With a bandgap of around 5.8 eV, Zn4B6O13 is an insulator. $E_g$(boron monophosphide (BP)) = 2.0 eV.